Reported measurements

formula, source, reflectance [%]
"MnO(OH) (at 700 nm, manganite, maximum)", measured, 20
"HgS (cinnabar, visible light)", measured, 28
"UO2 (Fm-3m, at 650 nm, uraninite, fluorite type, natural mineral, polished section)", measured, 16
"Fe2O3 (R-3c, hematite, white light, natural mineral, mean value)", measured, 27.5
"HgS (at 625 nm, cinnabar, mean over grains, unpolarised light, polished ore section)", measured, 25.7
"FeS (P4/nmm, at 400 nm, mackinawite, R1, lower polarised value, natural mineral, minor Ni)", measured, 21
"Cu6As (P63/mmc, at 400 nm, algodonite)", measured, 54.2
"Cu9Fe9S16 (P-42m, at 540 nm, mooihoekite)", measured, 35.2